Measured properties

Experiments find that CdS (P63mc, wurtzite, in the basal plane, 300 K) has a linear thermal expansion coefficient of 4 10⁻⁶/K.

Experiment gives ZnO (hexagonal, whisker) a linear thermal expansion coefficient of 4 10⁻⁶/K.

Experiments find that Ag (273 to 373 K) has a linear thermal expansion coefficient of 19.3 10⁻⁶/K.

Experiments find that Al3Ti has a linear thermal expansion coefficient of 14 10⁻⁶/K.

Experiment gives NaEr(MoO4)2 (I41/a, ceramic, tetragonal, mean linear, approximate, porous ceramic 56.35% dense) a linear thermal expansion coefficient of 11.73 10⁻⁶/K.

Experiments find that Cr (800 K) has a linear thermal expansion coefficient of 11.8 10⁻⁶/K.

Experiment gives Zr2(MoO4)(PO4)2 (orthorhombic, Sc2W3O12 type, along b, 122 to 400 K) a linear thermal expansion coefficient of 3.25 10⁻⁶/K.

Experiments find that Ti (typical value, 298 K) has a linear thermal expansion coefficient of 8.41 10⁻⁶/K.

Experiments find that RuO2 (along a) has a linear thermal expansion coefficient of 6.9 10⁻⁶/K.

Experiment gives Cu (oxygen-free, 99.95% Cu, 298 to 873 K) a linear thermal expansion coefficient of 18.8 10⁻⁶/K.

Experiments find that Y2BaCuO5 has a linear thermal expansion coefficient of 12.4 10⁻⁶/K.

Experiment gives TiN (mean over a temperature range) a linear thermal expansion coefficient of 9.4 10⁻⁶/K.

Experiments find that Si3N4 (mean over crystal axes, approximate, 298 to 1273 K) has a linear thermal expansion coefficient of 3.6 10⁻⁶/K.

Experiments find that La3Ga5.5Nb0.5O14 (langanite, along a) has a linear thermal expansion coefficient of 6.67 10⁻⁶/K.

Experiment gives Zn (in the basal plane, 130 K) a linear thermal expansion coefficient of 6.8 10⁻⁶/K.

Experiments find that Au (average value) has a linear thermal expansion coefficient of 14.2 10⁻⁶/K.